Measurements on Tl2Ba2Ca2Cu3O10 (film, onset, c-axis oriented polycrystalline film) yield a superconducting temperature of 116 K.
By experiment, one obtains for Ir0.265O0.035Ti0.65 (E9_3) a superconducting temperature of 2.3 K.
By experiment, one obtains for Ga (β, crystalline) a superconducting temperature of 6 K.
Measurements on Bi2Sr2Ca2Cu3O10 (approximate value) yield a superconducting temperature of 110 K.
Measurements on WC (cubic, metastable, splat-cooled) yield a superconducting temperature of 10 K.
By experiment, one obtains for AgMo6S8 (Chevrel) a superconducting temperature of 8.5 K.
Measurements on Al (film, 75 nm thick) yield a superconducting temperature of 1.2 K.
By experiment, one obtains for La1.7Bi0.1Sr0.2CuO4 (ceramic, approximate, resistive midpoint, quenched in air from 1000 C, nominal oxygen content) a superconducting temperature of 42 K.